Experimental results

## RbCl (222 K)
Lab-measured results
elastic constant C44: 4.8 GPa

## NaCl (298 K)
Lab-measured results
elastic constant C44: 13 GPa

## Na (bcc)
Lab-measured results
elastic constant C44: 4.9 GPa

## Ru (P63/mmc, hcp, 173 K)
Lab-measured results
elastic constant C44: 185 GPa

## Mg2SiO4 (forsterite)
Lab-measured results
elastic constant C44: 67 GPa

## CaSO4 (anhydrite, 298 K)
Lab-measured results
elastic constant C44: 32 GPa

## Si (line source at 67.5 deg)
Lab-measured results
elastic constant C44: 84 GPa

## Au (cubic, adiabatic, 298 K)
Lab-measured results
elastic constant C44: 42 GPa

## Cu (fcc)
Lab-measured results
elastic constant C44: 82 GPa

## CoSi2 (298 K)
Lab-measured results
elastic constant C44: 84 GPa

## GaAs (cubic)
Lab-measured results
elastic constant C44: 60 GPa

## MgAl2O4 (Fd-3m, spinel, adiabatic, synthetic crystal, 298 K)
Lab-measured results
elastic constant C44: 156 GPa